- Na2Al2Si3O10(H2O)2 (natrolite, isotropic polycrystalline average): transverse speed of sound (experimental) 3.5 km/s
- GaAs (polarised along [110], along [001], 300 K): transverse speed of sound (experimental) 3.3 km/s
- AgCl (along [111], 293 K): transverse speed of sound (experimental) 1.4 km/s
- BaTiO3 (tetragonal, along c, 293 K): transverse speed of sound (experimental) 2.8 km/s
- MgAl2O4 (Fd-3m, spinel, Hill average from single-crystal elastic constants, 298 K): transverse speed of sound (experimental) 5.5 km/s
- Si (isotropic average from elastic moduli, 298 K): transverse speed of sound (experimental) 5.3 km/s
- C (Fd-3m, diamond, type I, along [001], 300 K): transverse speed of sound (experimental) 13 km/s
- Tm: transverse speed of sound (experimental) 1.8 km/s
- TeO2 (polarised along [-101], along [101]): transverse speed of sound (experimental) 2.1 km/s
- Mg0.85Fe0.15SiO3 (orthopyroxene, displacement along [001], along [110]): transverse speed of sound (experimental) 4.9 km/s
- SiO2 (amorphous): transverse speed of sound (experimental) 3.8 km/s
- Al2O3 (α, quasi-shear, polarised along [001], along [100], 293 K): transverse speed of sound (experimental) 6.8 km/s
- Ge (Fd-3m, diamond, TA1 mode, along [110]): transverse speed of sound (experimental) 2.8 km/s
- Be: transverse speed of sound (experimental) 8.9 km/s
- C (Fd-3m, diamond, perpendicular-polarised transverse mode, along [110]): transverse speed of sound (experimental) 12 km/s
- MgSiO3 (perovskite, isotropic aggregate from adiabatic single-crystal moduli, 298 K): transverse speed of sound (experimental) 6.7 km/s
- Mg1.84Fe0.16SiO4 (298 K): transverse speed of sound (experimental) 4.9 km/s
- Pb: transverse speed of sound (experimental) 0.8 km/s
- Li2GeO3 (polarised along c, along b): transverse speed of sound (experimental) 4 km/s
- MgO (Fm-3m, rock salt, Hill average from single-crystal constants, 298 K): transverse speed of sound (experimental) 6.1 km/s
- CaCO3 (aragonite, isotropic polycrystalline average): transverse speed of sound (experimental) 3.6 km/s
- BaTiO3 (ceramic, poled, 90° cut to poling axis): transverse speed of sound (experimental) 3.2 km/s
- TiO2 (298 K): transverse speed of sound (experimental) 5.1 km/s
- MnTe (hexagonal, in 40 kOe magnetic field, 321 K): transverse speed of sound (experimental) 1.7 km/s